Values from experiment

Fe ((110) face, per H atom, for H) was studied experimentally, and its heat of adsorption equals 64 kcal/mol.
As measured, W (film, initial heat, for N2, 298 K) is found to have a heat of adsorption of 95 kcal/mol.
As measured, Ti (film, initial heat, for CO, 273 K) is found to have a heat of adsorption of 153 kcal/mol.
As measured, W (dilute layer, chemisorption, for B) is found to have a heat of adsorption of 140 kcal/mol.
W (metal-hydrogen bond energy, per H atom relative to free atoms, for H) was studied experimentally, and its heat of adsorption equals 75 kcal/mol.
W (chemisorption, for H2) was studied experimentally, and its heat of adsorption equals 46 kcal/mol.
As measured, MnSO4 (coverage 0.004 umol/m2, thin layer on silica gel, for SO2, 423 K) is found to have a heat of adsorption of 28 kcal/mol.
As measured, Mn2O3 (chemisorbed as carbonate, for CO2) is found to have a heat of adsorption of 23 kcal/mol.
W (dilute layer, chemisorption, for O2) was studied experimentally, and its heat of adsorption equals 194 kcal/mol.
As measured, Cr2O3 (chemisorption, low coverage, surface pre-oxidized in oxygen, for CO, 298 K) is found to have a heat of adsorption of 28 kcal/mol.
As measured, Nb (film, initial heat, low coverage, evaporated film, for O2) is found to have a heat of adsorption of 208 kcal/mol.
C (powder, uncoated graphitized carbon, low coverage, for n-propylbenzene, 373 to 423 K) was studied experimentally, and its heat of adsorption equals 14.3 kcal/mol.
As measured, Pd ((311) face, initial heat, for CO) is found to have a heat of adsorption of 35.5 kcal/mol.
Pd (film, initial heat, evaporated metal film where possible, for H2) was studied experimentally, and its heat of adsorption equals 27 kcal/mol.
Pd (rounded value, for CO) was studied experimentally, and its heat of adsorption equals 36 kcal/mol.
AgCl (for CO) was studied experimentally, and its heat of adsorption equals 7.5 kcal/mol.
Re (for O) was studied experimentally, and its heat of adsorption equals 127 kcal/mol.
Ni ((111) face, for H) was studied experimentally, and its heat of adsorption equals 63 kcal/mol.
Ag (powder, for O2, 773 K) was studied experimentally, and its heat of adsorption equals 41.8 kcal/mol.
W ((110) face, desorption activation energy at zero coverage, beta2 state, for H2) was studied experimentally, and its heat of adsorption equals 33 kcal/mol.
As measured, Fe (film, initial heat, evaporated film, for O2) is found to have a heat of adsorption of 136 kcal/mol.
Mo (film, approximate value, for O2) was studied experimentally, and its heat of adsorption equals 170 kcal/mol.
Rh (chemisorption, for O2) was studied experimentally, and its heat of adsorption equals 76 kcal/mol.
As measured, Pt (Fm-3m, (111) face, fcc, for CO) is found to have a heat of adsorption of 32 kcal/mol.